{"formula": "Bi0.5Sr0.4Pb0.1Fe0.5Cr0.25Nb0.25O3 (perovskite)", "source": "experimental", "magnetic order": "ferromagnetic"}